Laboratory data

ZnCr2S4 (Fd-3m, spinel, LO F1u and Raman A1g modes) | lab-measured | highest zone-centre phonon 403 cm⁻¹
LiIO3 (P63, E1 LO mode) | lab-measured | highest zone-centre phonon 848 cm⁻¹
Ga2O3 (C2/m, β, Ag(10), highest Raman-active mode, 298 K) | lab-measured | highest zone-centre phonon 763 cm⁻¹
ZnO (P63mc, wurtzite, E1(LO), bulk) | lab-measured | highest zone-centre phonon 591 cm⁻¹
Cu3PS4 (A' mode, 298 K) | lab-measured | highest zone-centre phonon 539 cm⁻¹
CoSb3 (skutterudite, infrared-active Fu mode) | lab-measured | highest zone-centre phonon 275 cm⁻¹
ZnO (P63mc, wurtzite, E1(LO), Raman-active modes) | lab-measured | highest zone-centre phonon 583 cm⁻¹
ZnO (P63mc, wurtzite, E1(LO)) | lab-measured | highest zone-centre phonon 583 cm⁻¹